| Material | Eg (eV) |
|---|---|
| Rh5Y | 0 |
| Ge10Lu5Rh4 | 0 |
| TiRh | 0 |
| LuRhO3 | 2.2 |
| Zr75Rh25 | 0 |
| PuRh3 | 0 |